Values from experiment

formula & method & magnetic order \\
\hline
SrFe12O19 (M type) & experiment & ferrimagnetic \\